Values from experiment

Task: give the experimental result for Fe3C (Pnma, cementite, X-ray density).
Answer: density 7.675 g/cm³

Task: give the experimental result for Ca0.53Na0.47Al1.53Si2.47O8 (plagioclase feldspar, natural mineral).
Answer: density 2.68 g/cm³

Q: What density has been measured for Dy (293 K)?
A: 8.559 g/cm³.

Task: give the experimental result for Pu(NO3)4(H2O)5 (orthorhombic).
Answer: density 2.9 g/cm³

Q: What density has been measured for Mg6Al2(OH)16CO3(H2O)4 (manasseite, specific gravity of mineral)?
A: 2.05 g/cm³.

Task: give the experimental result for NpOS.
Answer: density 9.71 g/cm³

Q: What density has been measured for AlN (ceramic, typical polycrystalline ceramic)?
A: 3.23 g/cm³.

Q: What density has been measured for PbO2 (293 K)?
A: 9.643 g/cm³.

Q: What density has been measured for Al2O3 (ruby, Cr-doped, 1.6e19 cm-3)?
A: 3.92 g/cm³.

Task: give the experimental result for Au (initial density of shock-wave sample).
Answer: density 19.24 g/cm³

Q: What density has been measured for MnSb (hexagonal)?
A: 6.71 g/cm³.

Q: What density has been measured for MnAl2O4 (cubic, theoretical (full) density)?
A: 4.12 g/cm³.